Q: What resistivity has been measured for Al0.994Si0.006 (polycrystal, solid solution, solution treated at 500 C and water quenched, 293 K)?
A: 3.1 μΩ cm.

Q: What resistivity has been measured for Au0.985Ge0.015 (disordered solid solution)?
A: 9.6 μΩ cm.